Values from experiment

As measured, Na0.96Al0.96Si2.04O6(H2O) (analcime, 298.15 K) is found to have a standard entropy of 226.75 J/(mol K).

As measured, K2Al6(OH)12(SO4)4 (alunite, 298.15 K) is found to have a standard entropy of 656.05 J/(mol K).

PrO2 (298 K) was studied experimentally, and its standard entropy equals 80 J/(mol K).

WO2 (298 K) was studied experimentally, and its standard entropy equals 50.58 J/(mol K).

CaCl2 was studied experimentally, and its standard entropy equals 104.6 J/(mol K).

As measured, H2SiO3 (298.15 K) is found to have a standard entropy of 130 J/(mol K).

As measured, Ti (P63/mmc, α, 298 K) is found to have a standard entropy of 31 J/(mol K).

Se (monoclinic, 298.15 K) was studied experimentally, and its standard entropy equals 44.97 J/(mol K).

As measured, Ag2S (acanthite, 298.15 K) is found to have a standard entropy of 142.84 J/(mol K).

Na (298 K) was studied experimentally, and its standard entropy equals 51.05 J/(mol K).

K2Cr2O7 (298 K) was studied experimentally, and its standard entropy equals 291.2 J/(mol K).

As measured, SiO2 (α-quartz, assessed for consistency with phase equilibria, 298 K) is found to have a standard entropy of 41.46 J/(mol K).

As measured, U (298 K) is found to have a standard entropy of 50.32 J/(mol K).

Na2WO4 (298.15 K) was studied experimentally, and its standard entropy equals 160.33 J/(mol K).

As measured, BiI3 (hexagonal, 298 K) is found to have a standard entropy of 224.7 J/(mol K).

As measured, BeO (298 K) is found to have a standard entropy of 14.13 J/(mol K).

Co(OH)2 (pink, precipitated, 298.15 K) was studied experimentally, and its standard entropy equals 79 J/(mol K).

As measured, Na2CrO4 (298 K) is found to have a standard entropy of 185.9 J/(mol K).

Ca3N2 (298 K) was studied experimentally, and its standard entropy equals 108 J/(mol K).

As measured, TlI (298 K) is found to have a standard entropy of 123.1 J/(mol K).

As measured, AgIO3 (298 K) is found to have a standard entropy of 149.4 J/(mol K).

Fe3Al2Si3O12 (almandine, 298.15 K) was studied experimentally, and its standard entropy equals 339.93 J/(mol K).

Al2SiO5 (P-1, kyanite, 298 K) was studied experimentally, and its standard entropy equals 83.8 J/(mol K).

PbO (298 K) was studied experimentally, and its standard entropy equals 67.5 J/(mol K).